| compound | bond length [Å], lab-measured |
|---|---|
| SiO2 (Cc, α-tridymite, Si3 site, mean over SiO4 tetrahedron, for Si-O) | 1.6 |
| CsHF2 (F...F distance across hydrogen bond in HF2 ion, for F-F) | 2.26 |
| KSrBP2O8 (I-42d, for B-O, 298 K) | 1.417 |
| K2Cd(NO2)4 (second nitrite ligand, shorter bond, for Cd-O) | 2.39 |